According to lab measurements, K2OsO2(OH)4 (Os-OH distance, trans isomer, for Os-O) has a bond length of 2 Å. According to lab measurements, C (P63/mmc, graphite, for C-C, in the basal plane, 298 K) has a bond length of 1.4 Å. According to lab measurements, FeSi (P213, for Fe-Si) has a bond length of 2.3 Å. In the laboratory, Sb6O7(SO4)2 (shortest Sb(III)-O distance, for Sb-O) shows a bond length of 2 Å. In the laboratory, K2WO4 (monoclinic, for W-O) shows a bond length of 1.8 Å. According to lab measurements, Tl5Te3 (I4/mcm, Cr5B3 type, for Tl-Te) has a bond length of 3.2 Å. According to lab measurements, Rb2MnCl4 (I4/mmm, K2NiF4 type, for Mn-Cl) has a bond length of 2.5 Å. According to lab measurements, Ho6Co2Ga (Immm, oI36-Ho6Co2Ga type, shortest Co-Co distance, for Co-Co) has a bond length of 2.5 Å.